Measured properties

composition, source, activation energy of diffusion [kcal/mol]
"Ni (polycrystal, for Co, 1422 to 1663 K)", measured, 66
"Nb (polycrystal, for Zr, 1855 to 2357 K)", measured, 87
"Ag (Fm-3m, fcc, for Ag, 913 to 1228 K)", measured, 45
"Ni0.948Co0.052 (for C, 773 to 1073 K)", measured, 37
Ag0.876In0.124 (for In), measured, 38
"UO2 (apparent, approximate value, for Kr, 1073 to 1373 K)", measured, 48
"LiAl11O17 (β-Al2O3, for Li, in the basal plane, 473 to 673 K)", measured, 8.7
"SiO2 (quartz, for O, 1273 to 1493 K)", measured, 55
"Cd (for Cd, 383 to 556 K)", measured, 19
"Mg (for Sn, along c, 748 to 903 K)", measured, 36
"Ni0.789Co0.211 (for Co, 1436 to 1666 K)", measured, 61
"Ti (β, for Ni)", measured, 30
"Cr0.18Fe0.82 (polycrystal, for Cr, 1123 to 1693 K)", measured, 52
"P (α-white, for P)", measured, 12
"Nb0.03U0.97 (γ, intrinsic diffusion coefficient of U, for U, 966 to 1298 K)", measured, 30
"Pt (polycrystal, for Pt, 1523 to 1998 K)", measured, 66